Si (298 K) by measurement -> elastic constant C12 63.93 GPa
KCl0.205Br0.795 (298 K) by measurement -> elastic constant C12 6.15 GPa
TiC0.91 (298 K) by measurement -> elastic constant C12 106 GPa
Nb by measurement -> elastic constant C12 129 GPa
NaCl (Fm-3m, halite, 290 K) by measurement -> elastic constant C12 12.58 GPa
Sr4KLiNb10O30 (293 K) by measurement -> elastic constant C12 110 GPa
Nd by measurement -> elastic constant C12 24.6 GPa
Ge (300 K) by measurement -> elastic constant C12 47.7 GPa
Mo (Im-3m, bcc, 298 K) by measurement -> elastic constant C12 161.8 GPa
FeSiO3 (ferrosilite, orthorhombic pyroxene, 298 K) by measurement -> elastic constant C12 84 GPa
CaO (900 K) by measurement -> elastic constant C12 58.98 GPa
NaCl (Fm-3m, rocksalt) by measurement -> elastic constant C12 14 GPa
HIO3 (orthorhombic, 298 K) by measurement -> elastic constant C12 11.94 GPa
W (cubic, 1473 K) by measurement -> elastic constant C12 205.05 GPa
Hg2Cl2 (calomel, 293 K) by measurement -> elastic constant C12 17.2 GPa
Zr (P63/mmc, hcp, 73 K) by measurement -> elastic constant C12 67.8 GPa